Laboratory data

[measured] COF2: melting point = -111 °C
[measured] WC (approximate): melting point = 2800 °C